Mg3N2 is characterized by a forbidden gap of approximately 2.8 eV.

Mg3P2 has a forbidden gap of 1.6 eV.